- Ca1.11Mn0.89(CO3)2 (R-3, kutnahorite, natural, substantially ordered): unit cell (lab-measured) a = 4.894 Å, c = 16.5 Å
- Ca(In0.5Ta0.5)O3 (monoclinic): unit cell (lab-measured) a = 3.97 Å, b = 3.96 Å, c = 3.97 Å
- PrBa2Cu3O7 (orthorhombic 1-2-3): unit cell (lab-measured) a = 3.864 Å, b = 3.926 Å, c = 11.709 Å
- NbB2 (P6/mmm, AlB2 type): unit cell (lab-measured) a = 3.086 Å, c = 3.306 Å
- Ga6Gd (P4/nbm, Ga6Pu type): unit cell (lab-measured) a = 5.946 Å, c = 7.601 Å
- SrWO4 (I41/a, powder, scheelite): unit cell (lab-measured) a = 5.417 Å, c = 11.956 Å
- BaTiO3 (powder, cubic): unit cell (lab-measured) a = 4.006 Å
- Na2Mg(B6O8(OH)4)2(H2O)4 (aristarainite): unit cell (lab-measured) a = 18.886 Å, b = 7.521 Å, c = 7.815 Å
- Li1.333Mn0.667O2 (R-3m, powder, layered alpha-NaFeO2 type, average hexagonal subcell of monoclinic Li2MnO3): unit cell (lab-measured) a = 2.844 Å, c = 14.268 Å
- Ni (fcc, commercial nickel, 99.4% Ni+Co): unit cell (lab-measured) a = 3.51 Å
- NaLiSO4 (high-temperature bcc, body-centred cubic anion lattice, 829 K): unit cell (lab-measured) a = 5.77 Å
- Cs2Sn2Se6 (triclinic, alternative axis setting, alpha 115.41 deg): unit cell (lab-measured) a = 7.284 Å, b = 7.95 Å, c = 7.135 Å